Reported measurements

Task: give the experimental result for AlSb (acceptor, ionization energy, for Zn).
Answer: defect level above the valence band 33 meV

Task: give the experimental result for Ge (shallow acceptor, approximate, for In).
Answer: defect level above the valence band 12 meV

Task: give the experimental result for InSb (acceptor, approximate value, for Cd).
Answer: defect level above the valence band 10 meV

Task: give the experimental result for CuGaSe2 (acceptor, for Cu vacancy).
Answer: defect level above the valence band 50 meV

Task: give the experimental result for SiC (cubic, acceptor, C site, for B).
Answer: defect level above the valence band 735 meV

Task: give the experimental result for CuInSe2 (acceptor, for Cu on In antisite).
Answer: defect level above the valence band 75 meV

Task: give the experimental result for SiC (4H, acceptor, shallower of two levels, for Al).
Answer: defect level above the valence band 190 meV

Task: give the experimental result for GaP (shallow acceptor, for Zn).
Answer: defect level above the valence band 70 meV

Q: What defect level above the valence band has been measured for SiC (6H, acceptor, for Al)?
A: 200 meV.

Q: What defect level above the valence band has been measured for CdTe (acceptor, substitutional, for Li)?
A: 58 meV.

Q: What defect level above the valence band has been measured for SiC (P63mc, 4H, acceptor, for B)?
A: 647 meV.

Task: give the experimental result for Si (acceptor, substitutional, at liquid-helium temperature, for B).
Answer: defect level above the valence band 44 meV

Task: give the experimental result for InSb (acceptor, neutral centre Cu0, for Cu, 4.2 to 300 K).
Answer: defect level above the valence band 28 meV

Q: What defect level above the valence band has been measured for GaN (acceptor, for Zn)?
A: 340 meV.

Q: What defect level above the valence band has been measured for Si (double acceptor, 0/- level, substitutional, Poole-Frenkel corrected, assuming capture cross section varies as T^-2, for Cd)?
A: 510 meV.

Task: give the experimental result for C (Fd-3m, diamond, acceptor, substitutional, dilute concentration, for B).
Answer: defect level above the valence band 370 meV

Q: What defect level above the valence band has been measured for GaP (for Ni)?
A: 500 meV.

Task: give the experimental result for SiC (P63mc, 6H, acceptor, shallowest level, for B).
Answer: defect level above the valence band 300 meV

Task: give the experimental result for SiC (F-43m, film, 3C, acceptor, free-to-bound transition, for Al).
Answer: defect level above the valence band 257 meV

Task: give the experimental result for SiC (P63mc, 6H, acceptor, c-site, for Ga, 4 K).
Answer: defect level above the valence band 333 meV

Q: What defect level above the valence band has been measured for ZnO (deep acceptor, Zn site, large lattice relaxation, for Li)?
A: 800 meV.

Q: What defect level above the valence band has been measured for ZnSe (acceptor, approximate value, unstrained ZnSe, for Ag)?
A: 431 meV.

Q: What defect level above the valence band has been measured for InN (acceptor, approximate, for Mg)?
A: 60 meV.

Task: give the experimental result for SiC (P63mc, 4H, shallow acceptor, for B).
Answer: defect level above the valence band 280 meV